| Material | Bandgap (eV) |
|---|---|
| Pd5B2 | 0 |
| LaPd2As2 | 0 |